compound	magnetic order (measured)
FeRh (ordered phase)	antiferromagnetic
BiFeO3 (G-type with weak canting moment, 62 nm spin cycloid)	antiferromagnetic
Fe5Sn3 (P63/mmc, B8_2)	ferromagnetic
NpP (Fm-3m, polycrystal, NaCl structure)	antiferromagnetic
GdAuGa (Pnma, TiNiSi type)	antiferromagnetic
USb (NaCl type, type I)	antiferromagnetic
CuFe0.98Al0.02O2 (delafossite, noncollinear below 7 K)	antiferromagnetic
CoCrFeNiAl2 (also ferromagnetic at 300 K)	ferromagnetic
La2CuO4 (ceramic, orthorhombically distorted K2NiF4 type, annealed in flowing oxygen, trace superconductivity)	antiferromagnetic
Y2Ru2O7 (Fd-3m, pyrochlore)	antiferromagnetic
CoPt (P4/mmm, CuAu type, ordered state)	ferromagnetic
La0.835Sr0.165MnO3 (orthorhombic)	ferromagnetic
GdPt2Si2	antiferromagnetic
CaMnO3 (orthorhombic perovskite)	antiferromagnetic
KNiF3 (perovskite, G type)	antiferromagnetic
Cr0.9345Fe0.0551Mn0.0104 (bcc)	antiferromagnetic